Experimental results

Experiment gives GaAs (approximate) a static permittivity of 12.
Experiments find that Al2O3 (ceramic, 99.9% pure, at 1 MHz, 298 K) has a static permittivity of 9.8.
Experiment gives HgSe (at 10 kHz to 1 MHz, 298 K) a static permittivity of 26.
Experiments find that Si3N4 (amorphous, approximate value) has a static permittivity of 7.5.
Experiments find that SiO2 (amorphous, film, RF magnetron sputtered, no reactive gas) has a static permittivity of 4.
Experiments find that Sm2.69Ca0.31Ga4.68Zr0.32O12 (Ia-3d, garnet, 298 K) has a static permittivity of 13.
Experiments find that Li2Ti0.76(MgNb2)0.08O3 (ceramic, microwave frequency) has a static permittivity of 21.
Experiment gives Cr2O3 a static permittivity of 13.
Experiments find that K0.7Na0.3Ba2Nb5O15 (along c, 298 K) has a static permittivity of 45.
Experiments find that SiO2 (amorphous) has a static permittivity of 3.8.
Experiment gives Ta2O5 (amorphous, film, photo-CVD, UV annealed at 400 C) a static permittivity of 20.
Experiment gives Pb0.7Ca0.3ZrO3 (ceramic, at microwave frequency) a static permittivity of 132.
Experiments find that Si3N4 (ceramic, at 9.4 GHz) has a static permittivity of 7.5.
Experiment gives Ca0.7Y0.3Ti0.7Al0.3O3 (ceramic, perovskite, at microwave frequency) a static permittivity of 38.
Experiments find that Al2O3 (approximate, high-purity substrate material) has a static permittivity of 9.8.
Experiments find that Bi2S3 (Sb2S3 type, sum of infrared mode contributions, in the basal plane, 90 K) has a static permittivity of 42.
Experiments find that YMnO3 (hexagonal) has a static permittivity of 20.
Experiments find that Ba2NaNb5O15 (point group mm2, along b) has a static permittivity of 227.
Experiments find that SrTiO3 (Pm-3m, cubic perovskite, 298 K) has a static permittivity of 307.
Experiment gives NaAlSi3O8 (albite, at 1 MHz) a static permittivity of 7.
Experiments find that PbNb2O6 (ceramic, poled ceramic, along poling axis) has a static permittivity of 225.
Experiment gives Tb3Ga5O12 (Ia-3d, garnet, 298 K) a static permittivity of 12.
Experiment gives Ba0.9Sr0.1TiO3 (P4mm, ceramic, tetragonal, at 1 kHz, submicron grains, 298 K) a static permittivity of 1390.
Experiments find that Al2O3 (R-3c, α, corundum, at 1 MHz) has a static permittivity of 9.5.
Experiment gives LiNbO3 (clamped (constant strain), in the basal plane, 298 K) a static permittivity of 43.
Experiment gives Bi0.5Na0.5TiO3 (ceramic, approximate value, 298 K) a static permittivity of 500.
Experiments find that Gd2BaZnO5 (ceramic, at 9.8 GHz) has a static permittivity of 17.
Experiments find that BaTiO3 (at 1 MHz, along a, 298 K) has a static permittivity of 2920.
Experiment gives Ca5Nb4TiO17 (ceramic, microwave frequency) a static permittivity of 45.
Experiments find that Al2O3 (film, 10 nm thick film, 298 K) has a static permittivity of 8.8.
Experiments find that AlSb (300 K) has a static permittivity of 11.
Experiment gives Pb0.988(Ti0.48Zr0.52)0.976Nb0.024O3 (ceramic, perovskite, tetragonal, free (constant stress), poled, along perpendicular to poling) a static permittivity of 1730.